Values from experiment

K (Im-3m, bcc, 293 K) by measurement -> thermal conductivity 108.3 W/(m K)
MgAl2O4 (Fd-3m, spinel, 1073 K) by measurement -> thermal conductivity 6.6 W/(m K)
SiC by measurement -> thermal conductivity 410 W/(m K)
C (ceramic, graphite, 298 K) by measurement -> thermal conductivity 230 W/(m K)